Values from experiment

## TbPd2Sn
Measured results
magnetic order: antiferromagnetic

## GdN (Fm-3m, NaCl type)
Measured results
magnetic order: ferromagnetic

## Sc2MnRh5B2 (metamagnetic, low field)
Measured results
magnetic order: antiferromagnetic

## Tb (below bulk Curie temperature; helical antiferromagnetic between Curie and Neel temperatures)
Measured results
magnetic order: ferromagnetic

## GaFeO3 (Pna21, orthorhombic)
Measured results
magnetic order: ferrimagnetic

## CoBr2
Measured results
magnetic order: antiferromagnetic

## ZnFeF5(H2O)2 (powder, 1D, Fe3+ chains, 1.5 K)
Measured results
magnetic order: antiferromagnetic

## Ho0.25Dy0.75
Measured results
magnetic order: ferromagnetic